Experimental results

UO2(NO3)2(H2O)6 (298.15 K) | experimental | standard entropy 506 J/(mol K)
Sn (white tin, 298 K) | experimental | standard entropy 51 J/(mol K)
PbSO4 (298.15 K) | experimental | standard entropy 149 J/(mol K)
Fe3C (298 K) | experimental | standard entropy 108 J/(mol K)
Fe3C (cohenite, 298 K) | experimental | standard entropy 104 J/(mol K)
OsS2 (298 K) | experimental | standard entropy 54 J/(mol K)
KN3 (I4/mcm, tetragonal F5_2 type, 298 K) | experimental | standard entropy 86 J/(mol K)
Fe(OH)2 (298 K) | experimental | standard entropy 88 J/(mol K)
Hg2SO4 (monoclinic) | experimental | standard entropy 201 J/(mol K)
GeS (298.15 K) | experimental | standard entropy 71 J/(mol K)
CaCN2 (R-3m, F5_1, 298 K) | experimental | standard entropy 82 J/(mol K)
Na3VO4 (hexagonal) | experimental | standard entropy 190 J/(mol K)
TiO2 (I41/amd, anatase, 298 K) | experimental | standard entropy 50 J/(mol K)
Tl2O (298 K) | experimental | standard entropy 126 J/(mol K)
ZnS (F-43m, sphalerite, 298.15 K) | experimental | standard entropy 59 J/(mol K)
P (solid of P4 molecules) | experimental | standard entropy 41 J/(mol K)
Si (Fd-3m, diamond structure, 298 K) | experimental | standard entropy 19 J/(mol K)
Cd3(SO4)3(H2O)8 (298.1 K) | experimental | standard entropy 722 J/(mol K)
Rb (298.15 K) | experimental | standard entropy 77 J/(mol K)
MoOCl3 | experimental | standard entropy 164 J/(mol K)
Ta (Im-3m, bcc, 298 K) | experimental | standard entropy 42 J/(mol K)
HgBr2 (298 K) | experimental | standard entropy 163 J/(mol K)
PbS (Fm-3m, galena, 298 K) | experimental | standard entropy 91 J/(mol K)
CaC2 (298.15 K) | experimental | standard entropy 70 J/(mol K)
(Ba0.065Sr0.175Ca0.585K0.132Na0.383)Al2.165Si6.835O18(H2O)6 (heulandite, 298.15 K) | experimental | standard entropy 767 J/(mol K)
ZnSiP2 (integrated from measured Cp, 298 K) | experimental | standard entropy 84 J/(mol K)
Ti2O3 (298 K) | experimental | standard entropy 77 J/(mol K)
CuSe (α, 298.15 K) | experimental | standard entropy 66 J/(mol K)
CaMgSi2O6 (C2/c, diopside, 298 K) | experimental | standard entropy 143 J/(mol K)
CaCO3 (Pnma, aragonite, 298 K) | experimental | standard entropy 88 J/(mol K)
S (monoclinic, 298 K) | experimental | standard entropy 33 J/(mol K)
PbCO3 (cerussite, 298 K) | experimental | standard entropy 131 J/(mol K)